Experimental results

Experiment gives K4Mn0.75Cd0.25Cl6 (293 K) a density of 2.362 g/cm³.
Experiments find that FeSO4(H2O)7 (monoclinic, 298 K) has a density of 1.9 g/cm³.
Experiments find that Mn3B7O13Cl (Pca21, chambersite, calculated from lattice constants) has a density of 3.48 g/cm³.
Experiments find that Ca3P2 has a density of 2.51 g/cm³.
Experiment gives As (gray metallic, 293 K) a density of 5.73 g/cm³.
Experiments find that Mn (cubic, 293 K) has a density of 7.44 g/cm³.
Experiment gives TeO2 a density of 5.75 g/cm³.
Experiment gives As a density of 5.63 g/cm³.
Experiment gives WGe2 (I4/mmm, powder, MoSi2 type, X-ray density, Ge-rich limit of homogeneity range) a density of 12.1 g/cm³.
Experiment gives Ni18Bi3AsS16 (I4/mmm, arsenohauchecornite, measured specific gravity) a density of 6.35 g/cm³.
Experiments find that Dy (hexagonal close packed, 293 K) has a density of 8.562 g/cm³.
Experiment gives Fe2O3 (R-3c, hematite) a density of 5.25 g/cm³.
Experiment gives (NH4)2Ce(NO3)6 (P21/c, monoclinic, directly measured density) a density of 2.49 g/cm³.
Experiments find that NaO2 (I, fcc) has a density of 2.21 g/cm³.
Experiments find that Dy (hexagonal, 298 K) has a density of 8.56 g/cm³.
Experiments find that NbN (cubic) has a density of 8.4 g/cm³.
Experiment gives Na3AlF6 (P21/c, cryolite, measured specific gravity) a density of 2.97 g/cm³.
Experiments find that ZrSiO4 has a density of 4.56 g/cm³.
Experiments find that CaAl2(Si2Al2O10)(OH)2 (margarite) has a density of 3.1 g/cm³.
Experiment gives U (α, theoretical density, 298 K) a density of 19.04 g/cm³.
Experiments find that Pb5(PO4)3Cl (pyromorphite) has a density of 6.9 g/cm³.
Experiments find that NaZn2(OH)(SeO3)2 (orthorhombic, calculated from X-ray cell) has a density of 4.18 g/cm³.
Experiments find that ZrC (theoretical density) has a density of 6.7 g/cm³.
Experiments find that Al2SiO5 (sillimanite, true density, raw mineral) has a density of 3.23 g/cm³.
Experiment gives RbCl (cubic, given as specific gravity) a density of 2.8 g/cm³.
Experiments find that Be2SiO4 has a density of 2.99 g/cm³.
Experiment gives K2Ca2(SO4)3 (calcium langbeinite) a density of 2.68 g/cm³.
Experiments find that CaSO4(H2O)2 (gypsum, specific gravity of mineral) has a density of 2.33 g/cm³.
Experiments find that GdCl3 (P63/m) has a density of 4.52 g/cm³.
Experiments find that Pt (approximate, specific gravity relative to water at 39 F) has a density of 21.5 g/cm³.
Experiments find that Si3N4 (ceramic, hot pressed, 298 K) has a density of 3.2 g/cm³.
Experiments find that Y3Sc2Ga3O12 (Ia-3d, garnet, undoped) has a density of 5.2 g/cm³.